{"formula": "CaBi2O2(CO3)2 (beyerite)", "source": "measured", "density [g/cm³]": 6.51}
{"formula": "Co3Se4 (Fd-3m, bornhardtite)", "source": "measured", "density [g/cm³]": 6.17}
{"formula": "MgO", "source": "measured", "density [g/cm³]": 3.6}
{"formula": "Se (amorphous, red amorphous)", "source": "measured", "density [g/cm³]": 4.27}
{"formula": "In (body-centred tetragonal, 298 K)", "source": "measured", "density [g/cm³]": 7.29}
{"formula": "InP (cubic, 298 K)", "source": "measured", "density [g/cm³]": 4.78}
{"formula": "Mg3Si2O5(OH)4 (chrysotile, natural asbestos fibre)", "source": "measured", "density [g/cm³]": 2.55}
{"formula": "LaAl2", "source": "measured", "density [g/cm³]": 4.74}
{"formula": "CuFeS2 (chalcopyrite)", "source": "measured", "density [g/cm³]": 4.1}
{"formula": "Hf (at STP)", "source": "measured", "density [g/cm³]": 13.31}
{"formula": "Ca2Nb2O7", "source": "measured", "density [g/cm³]": 4.496}
{"formula": "CrN (fcc)", "source": "measured", "density [g/cm³]": 6.1}